Reported measurements

composition & method & bond length [Å] \\
\hline
TiH2 (for Ti-H) & experiment & 1.92 \\
BaPt(CN)4(H2O)4 (intrachain Pt-Pt spacing, for Pt-Pt, 298 K) & experiment & 3.321 \\
Ti2AlC (P63/mmc, H-phase (Cr2AlC type), for Ti-C) & experiment & 2.12 \\
FeF2 (P42/mnm, rutile, equatorial bond, four per octahedron, for Fe-F) & experiment & 2.117 \\
Tc (P63/mmc, A3 (hcp), for Tc-Tc, 298 K) & experiment & 2.707 \\
Zn (hP2, for Zn-Zn, 298 K) & experiment & 2.664 \\
Fe2O3 (maghemite, tetrahedral Fe site, for Fe-O) & experiment & 1.887 \\
Co0.77Gd0.23 (amorphous, film, sputtered; same peak positions assigned across Co-Gd compositions 77-23 and 68-32, for Gd-Gd) & experiment & 3.45 \\
PbTe (Fm-3m, rock-salt, for Pb-Te) & experiment & 3.227 \\
YMn2Ge2 (I4/mmm, powder, ThCr2Si2 type, for Mn-Ge, 293 K) & experiment & 2.48 \\
MnO2 (mean metal-ligand distance, 6-coordinate, for Mn-O) & experiment & 1.9 \\
Pt(NH3)4PtCl4 (Magnus' green salt, Pt-Pt spacing along the metal chain, for Pt-Pt) & experiment & 3.24 \\
BaSi4O9 (P3, barium germanate type, mean of ten Ba-O bonds within 3.2 A, for Ba-O) & experiment & 2.898 \\
H2O (ice VII, quenched, at atmospheric pressure, for O-O) & experiment & 2.95 \\
Au (cF4, for Au-Au, 298 K) & experiment & 2.884 \\
Cs2ZrF6 (average Zr-F, six-coordinate Zr, for Zr-F) & experiment & 2.04 \\
PbTiO3 (tetragonal perovskite, shortest of six Ti-O bonds, for Ti-O, 298 K) & experiment & 1.766 \\
FeS (P-62c, troilite, shortest of six Fe-S distances, for Fe-S) & experiment & 2.359 \\
K3Cr(O2)4 (longer of two Cr-O distances, refinement R = 10%, for Cr-O) & experiment & 1.944 \\
Mg2SiO4 (mean octahedral M-X distance, for Mg-O) & experiment & 2.119 \\
Pd16S7 (I-43m, cubic, shortest Pd-Pd contact, for Pd-Pd) & experiment & 2.79 \\
Gd2Se2O (average, coordination number 2, for Gd-O) & experiment & 2.3 \\
CaH2(PO3)4 (O-H covalent bond of the acidic hydrogen, from crystal structure, for O-H) & experiment & 0.83 \\
Mn (I-43m, α, A12, for Mn-Mn, 293 K) & experiment & 2.24 \\